Experiments find that Fe2C (298 K) has a formation enthalpy of 4.93 kcal/mol.